composition	unit cell (measured)
MoF6 (powder, orthorhombic, low-temperature form)	a = 9.61 Å, b = 8.75 Å, c = 5.07 Å
Cu8SiSe6 (P4232, γ, 293 K)	a = 10.17 Å
LaRh4Sb9Sn3 (Im-3, filled skutterudite)	a = 9.27 Å
K5Tl3F14 (P4/mnc, chiolite type)	a = 8.11 Å, c = 11.8 Å
Al2O3 (δ, tetragonal)	a = 7.94 Å
K(VO)3(P2O7)2 (β)	a = 7.87 Å, b = 10.01 Å, c = 16.27 Å
La (Fm-3m, fcc, intermediate-temperature allotrope)	a = 5.3 Å
DyTiO3 (orthorhombic)	a = 5.36 Å, b = 5.66 Å, c = 7.65 Å
In4SbTe3 (cubic)	a = 6.13 Å
La32.66Fe11S60 (monoclinic)	a = 16.55 Å, b = 10.85 Å, c = 13.98 Å
Ba3SmRu2O9 (P63/mmc, 6H perovskite)	a = 5.92 Å, c = 14.68 Å
EuCu2Si2 (I4/mmm, powder, ThCr2Si2 type, 300 K)	a = 4.06 Å, c = 9.92 Å